Task: give the experimental result for Ta (film, 4f5/2, for Ta).
Answer: core-level binding energy 24 eV

Q: What core-level binding energy has been measured for SrTiO3 (3d5/2, for Sr)?
A: 133.4 eV.

Q: What core-level binding energy has been measured for KI (3d5/2, for I)?
A: 618.9 eV.

Task: give the experimental result for NaCl (2s, for Na).
Answer: core-level binding energy 63.9 eV

Task: give the experimental result for Yb (3s, for Yb).
Answer: core-level binding energy 2397 eV

Q: What core-level binding energy has been measured for KCl (2p3/2, charging-corrected, relative to vacuum, for K)?
A: 297.8 eV.

Q: What core-level binding energy has been measured for ZnS (F-43m, powder, sphalerite, 2p3/2, purified natural mineral, for Zn)?
A: 1021.5 eV.

Task: give the experimental result for Al (2p3/2, for Al).
Answer: core-level binding energy 72.55 eV

Q: What core-level binding energy has been measured for CoAs3 (skutterudite, 3d5/2, for As)?
A: 41.3 eV.

Q: What core-level binding energy has been measured for Cr2O3 (1s, for O)?
A: 531.5 eV.

Q: What core-level binding energy has been measured for Ba (5p1/2, for Ba)?
A: 17 eV.

Task: give the experimental result for ZnO (powder, O 1s, lattice oxygen component, C 1s reference 284.6 eV, hydrothermal nanorod microspheres, for O).
Answer: core-level binding energy 530.2 eV

Task: give the experimental result for Pd (Pd 3d5/2, used as the energy reference, for Pd).
Answer: core-level binding energy 335.5 eV

Q: What core-level binding energy has been measured for Fe (3s, relative to Fermi level, for Fe)?
A: 91.3 eV.

Task: give the experimental result for Ti (Ti 2p3/2, metallic Ti, for Ti).
Answer: core-level binding energy 453.8 eV

Q: What core-level binding energy has been measured for MoO2 (3p3/2, minor Mo3+ component, for Mo)?
A: 393.4 eV.